Reported measurements

PbFe2(SeO3)4 (triclinic, calculated from X-ray cell) | experimental | density 5.09 g/cm³
U3O8 (sample composition UO2.666) | experimental | density 8.3 g/cm³
Bi3GaSb2O11 (cubic, directly measured density) | experimental | density 8.66 g/cm³
Pb2U5O17(H2O)4 (curite, 290 K) | experimental | density 7.192 g/cm³